Laboratory data

composition	resistivity (measured) [μΩ cm]
Pd (bulk)	11
Pt0.442Rh0.558 (40 wt% Rh, 1473 K)	45
Al70Cu15Ru15 (icosahedral quasicrystal, electrical conductivity, 300 K)	4410
Co2Si (bulk material, depends strongly on preparation)	66.2
Cu0.756Au0.244 (alloy, composition converted from wt%, 400 K)	11.94
Cr (conductivity, 298 K)	13
Au (293 K)	2.316
Cu0.53Pd0.47	35
In (body-centred tetragonal, 293 K)	8.37
Au (electrical conductivity, 298 K)	2.17
Ga (conductivity, 298 K)	14.9
Be (P63/mmc, HCP, 298 K)	3.7
Ag (electrical conductivity, high purity, 293 K)	1.59
Au0.982Pd0.018 (99 wt% Au, 400 K)	3.73
Zn (with trace of iron)	5.75
C (polycrystal, graphite, approximate, 298 K)	910
Tm	67.5
Sn (drawn, 291 K)	11.3
Cu (listed as electrical conductivity, near room temperature, 298 K)	1.67
Mg (298 K)	4.44
NbN	78
Co (α, hcp, 273 K)	5.56
Ti (P63/mmc, hcp (α), in the basal plane, 300 K)	46.9
Ti (300 K)	42.7